formula & method & diffusion prefactor D0 [cm²/s] \\
\hline
PbSe (film, for H, 294 to 369 K) & experiment & 1.1e-07 \\